Values from experiment

[measured] BaF2 (Pnma, orthorhombic): density = 5.409 g/cm³